Measured properties

By experiment, one obtains for Fe0.8512Ni0.1488 (for Ni, 1425 to 1673 K) a diffusion prefactor D0 of 5 cm²/s.
Measurements on Fe (γ, intragranular, for C) yield a diffusion prefactor D0 of 0.07 cm²/s.
By experiment, one obtains for Al (chemical diffusion, dilute, for H, 743 to 863 K) a diffusion prefactor D0 of 0.21 cm²/s.
Measurements on Fe (α, low hydrogen concentration, for D) yield a diffusion prefactor D0 of 0.000335 cm²/s.